## TiO2 (tetragonal, 4/mmm)
Lab-measured results
elastic constant C66: 189 GPa

## SiO2 (quartz)
Lab-measured results
elastic constant C66: 41 GPa

## AlN (P63mc, film, wurtzite, c-axis oriented, dc magnetron sputtered on Si3N4/Si(100))
Lab-measured results
elastic constant C66: 119 GPa

## La3Ga5.5Nb0.5O14 (langasite type)
Lab-measured results
elastic constant C66: 41.16 GPa

## (NH4)2BeF4 (260 K)
Lab-measured results
elastic constant C66: 8.96 GPa

## BaSO4 (barytes)
Lab-measured results
elastic constant C66: 27.8 GPa

## Sn (white, 408 K)
Lab-measured results
elastic constant C66: 21.01 GPa

## NH4H2PO4 (tetragonal, 293 K)
Lab-measured results
elastic constant C66: 5.95 GPa

## ZnSO4(H2O)7 (orthorhombic, 298 K)
Lab-measured results
elastic constant C66: 8.3 GPa

## TiO2 (P42/mnm, rutile)
Lab-measured results
elastic constant C66: 189.4 GPa

## GdAlO3 (orthorhombic perovskite, orthorhombic axes, Pbnm setting)
Lab-measured results
elastic constant C66: 101 GPa

## In (bct, 429.7 K)
Lab-measured results
elastic constant C66: 9.05 GPa